Laboratory data

| composition | bond length [Å], measured |
|---|---|
| Cd (hexagonal, to closest atom in basal plane, for Cd-Cd) | 2.98 |
| Ga2O3 (β, octahedral Ga site, for Ga-O) | 2 |